Reported measurements

When S (sublimation enthalpy to monatomic gas at 298 K, 298 K) is measured, the cohesive energy is 278.8 kJ/mol.

Researchers measured Au (atomisation enthalpy at 298 K from standard-state element, 298 K) and found that its cohesive energy is 368.2 kJ/mol.

Researchers measured Ar (solid, enthalpy of sublimation at the melting temperature) and found that its cohesive energy is 7.5 kJ/mol.

When Ta (atomisation enthalpy at 25 C, 298 K) is measured, the cohesive energy is 782 kJ/mol.

Researchers measured Cs (enthalpy of atomisation at 298 K, not 0 K, 298 K) and found that its cohesive energy is 76.5 kJ/mol.

When Tc (atomisation enthalpy at 25 C, 298 K) is measured, the cohesive energy is 678 kJ/mol.

When Al (sublimation enthalpy at 25 C, 298 K) is measured, the cohesive energy is 324 kJ/mol.

Researchers measured C (Fd-3m, diamond) and found that its cohesive energy is 711.76 kJ/mol.

Researchers measured Li (Im-3m, bcc, sublimation enthalpy near room temperature) and found that its cohesive energy is 161.6 kJ/mol.

When V (standard enthalpy of atomization) is measured, the cohesive energy is 502 kJ/mol.

Researchers measured Ta (standard enthalpy of atomisation, 298 K) and found that its cohesive energy is 782 kJ/mol.

Researchers measured La (atomisation enthalpy at 298 K, 298 K) and found that its cohesive energy is 431 kJ/mol.